Values from experiment

Experiments find that In2Sn2S5 (incongruent) has a melting point of 775 °C.
Experiments find that MnSe has a melting point of 1535 °C.